Ba (enthalpy of atomization at 25 °C, 298 K) by measurement -> cohesive energy 178 kJ/mol
Rh by measurement -> cohesive energy 554 kJ/mol